Values from experiment

Measurements on Er0.05Al0.95N (film) yield a piezoelectric coefficient d33 of 6.64 pC/N. Measurements on Bi0.7Ba0.3Fe0.686Sc0.014Ti0.3O3 (ceramic) yield a piezoelectric coefficient d33 of 165 pC/N. By experiment, one obtains for K0.44Na0.52Li0.04Nb0.86Ta0.10Sb0.04O3 (ceramic, <100> oriented ceramic) a piezoelectric coefficient d33 of 416 pC/N. Measurements on Sc0.1Al0.9N (film, magnetron sputtered film) yield a piezoelectric coefficient d33 of 8.1 pC/N. By experiment, one obtains for ((K0.5Na0.5)0.95Li0.05Nb0.93Sb0.07O3)0.96(BaZrO3)0.04 (ceramic, perovskite, R-T coexistence, 298 K) a piezoelectric coefficient d33 of 425 pC/N. Measurements on Pb(Zn0.3333Nb0.6667)0.955Ti0.045O3 ([001]-poled, multidomain, effective 4mm symmetry, 298 K) yield a piezoelectric coefficient d33 of 2000 pC/N. Measurements on Na0.475K0.475Ca0.05Nb0.95Ti0.05O3 (ceramic, perovskite) yield a piezoelectric coefficient d33 of 241 pC/N. By experiment, one obtains for K0.5Na0.5NbO3 (ceramic, hot-pressed, near full density) a piezoelectric coefficient d33 of 160 pC/N.